Reported measurements

According to lab measurements, KMnO4 (298 K) has a standard entropy of 172 J/(mol K).
In the laboratory, KH2AsO4 (298 K) shows a standard entropy of 155.02 J/(mol K).
In the laboratory, FeBr2 (hexagonal, 298 K) shows a standard entropy of 140.6 J/(mol K).
In the laboratory, HgO (montroydite, red, 298 K) shows a standard entropy of 70.18 J/(mol K).
According to lab measurements, AlH3 (α, 298 K) has a standard entropy of 30.04 J/(mol K).
In the laboratory, CaMgSi2O6 (C2/c, 298 K) shows a standard entropy of 142.5 J/(mol K).
In the laboratory, MnF2 (tetragonal, 298 K) shows a standard entropy of 93.3 J/(mol K).
In the laboratory, SiC (α, 298 K) shows a standard entropy of 16.602 J/(mol K).
In the laboratory, Bi (trigonal) shows a standard entropy of 57 J/(mol K).
In the laboratory, CdSe (α, 298.15 K) shows a standard entropy of 86.76 J/(mol K).
In the laboratory, ZnO (298 K) shows a standard entropy of 43.2 J/(mol K).
According to lab measurements, Cr7C3 (S298 - S0, without zero-point entropy, 298 K) has a standard entropy of 201 J/(mol K).
In the laboratory, Gd2O3 (monoclinic, 298 K) shows a standard entropy of 151.88 J/(mol K).
In the laboratory, BiF3 (cubic, 298 K) shows a standard entropy of 122.6 J/(mol K).
In the laboratory, MnSi1.7 (tetragonal, 298 K) shows a standard entropy of 56.1 J/(mol K).
According to lab measurements, TiS (298 K) has a standard entropy of 56.48 J/(mol K).
According to lab measurements, LiH (298.15 K) has a standard entropy of 20 J/(mol K).
According to lab measurements, HgSe (F-43m, tiemannite, 298 K) has a standard entropy of 100.8 J/(mol K).
According to lab measurements, Ti (α, 298 K) has a standard entropy of 30.6 J/(mol K).
In the laboratory, NaI (298 K) shows a standard entropy of 98 J/(mol K).
In the laboratory, MgTi2O5 (298 K) shows a standard entropy of 135.6 J/(mol K).
In the laboratory, HgCl (tetragonal, 298 K) shows a standard entropy of 95.8 J/(mol K).
According to lab measurements, C (graphite, 298 K) has a standard entropy of 5.694 J/(mol K).
In the laboratory, FeO (298 K) shows a standard entropy of 57.5 J/(mol K).
In the laboratory, PbO (massicot (yellow), 298.15 K) shows a standard entropy of 68.7 J/(mol K).
According to lab measurements, Pu2O3 (298.15 K) has a standard entropy of 163 J/(mol K).
In the laboratory, TiO (honquiite, 298.15 K) shows a standard entropy of 34.79 J/(mol K).
In the laboratory, CaCO3 (calcite, 298 K) shows a standard entropy of 92.5 J/(mol K).
According to lab measurements, ZrB2 (hexagonal, 298 K) has a standard entropy of 35.9 J/(mol K).
In the laboratory, NbO2 (298 K) shows a standard entropy of 54.4 J/(mol K).
According to lab measurements, FeO (cubic) has a standard entropy of 61 J/(mol K).
According to lab measurements, FeSe0.96 (tetragonal, 298 K) has a standard entropy of 69.2 J/(mol K).